Co2HfAl (Fm-3m, L2_1) was studied experimentally, and its unit cell equals a = 6.02 Å.
Na4(UO2)(CO3)3 (trigonal P-3c) was studied experimentally, and its unit cell equals a = 9.34 Å, c = 12.82 Å.
SmCo0.75Ge3 (BaNiSn3 type) was studied experimentally, and its unit cell equals a = 4.28 Å, c = 9.8 Å.
As measured, CaTiO3 (orthorhombic perovskite) is found to have a unit cell of a = 5.37 Å, b = 7.64 Å, c = 5.44 Å.
As measured, (NH4)3VF6 (J2_1 or related type, cubic) is found to have a unit cell of a = 9.06 Å.
As measured, La1.83Sr0.17CuO4 (I4/mmm, powder, K2NiF4 type, tetragonal) is found to have a unit cell of a = 3.78 Å, c = 13.23 Å.
As measured, CaAl2Si2O8 (hexagonal) is found to have a unit cell of a = 5.1 Å.
Cd(OH)1.4Br0.6 (R-3m, C19) was studied experimentally, and its unit cell equals a = 3.59 Å, c = 17.58 Å.
Al2(PO4)(OH)3 (augelite) was studied experimentally, and its unit cell equals a = 13.13 Å, b = 7.98 Å, c = 5.07 Å.
Mn2SiS4 (orthorhombic) was studied experimentally, and its unit cell equals a = 12.69 Å.
As measured, V0.5Pt0.5O2 (P42/mnm, powder, rutile) is found to have a unit cell of a = 4.5 Å, c = 3.05 Å.
As measured, ErCl3 (monoclinic) is found to have a unit cell of a = 6.8 Å, b = 11.79 Å, c = 6.39 Å.